Measured properties

Q: What density has been measured for AlPO4 (berlinite)?
A: 2.6 g/cm³.

Task: give the experimental result for AlI3 (298 K).
Answer: density 3.9 g/cm³

Q: What density has been measured for U2N3 (cubic, Mn2O3 type, X-ray density)?
A: 11 g/cm³.

Q: What density has been measured for CsIn(SO4)2(H2O)12 (alum)?
A: 2.2 g/cm³.

Task: give the experimental result for Sb (approximate average value, 277 K).
Answer: density 6.7 g/cm³

Task: give the experimental result for CaCN2 (293 K).
Answer: density 2.3 g/cm³

Task: give the experimental result for Pb (cast).
Answer: density 11 g/cm³

Task: give the experimental result for PuF6.
Answer: density 5.1 g/cm³

Q: What density has been measured for PbMoO4 (wulfenite, specific gravity of mineral, approximate)?
A: 6.8 g/cm³.

Task: give the experimental result for KI (Tl-doped).
Answer: density 3.1 g/cm³

Q: What density has been measured for Ca4Al6(SO4)O12 (I4132, ye'elimite, from unit cell)?
A: 2.6 g/cm³.

Q: What density has been measured for W (fibre)?
A: 19 g/cm³.

Q: What density has been measured for (NH4)2S2O6(H2O)0.5 (monoclinic)?
A: 1.7 g/cm³.

Task: give the experimental result for SnS (Pnma, herzenbergite, from X-ray cell).
Answer: density 5.2 g/cm³

Task: give the experimental result for LiCdBO3 (P-1, α, triclinic).
Answer: density 4.5 g/cm³

Task: give the experimental result for Na2Ca(SO4)2(H2O)1.5 (P21/m, antofagastaite, calculated from X-ray cell and empirical formula).
Answer: density 2.5 g/cm³